Laboratory data

[experimental] C8RbHg: superconducting temperature = 1.44 K
[experimental] V3Rh (Pm-3n, A15): superconducting temperature = 1 K